Laboratory data

ZnCO3 (R-3c, smithsonite, calcite type, specific gravity) by measurement -> density 4.4 g/cm³